Reported measurements

As measured, LaB6 (cubic) is found to have a linear thermal expansion coefficient of 6.3 10⁻⁶/K.

U (β, along a) was studied experimentally, and its linear thermal expansion coefficient equals 23.4 10⁻⁶/K.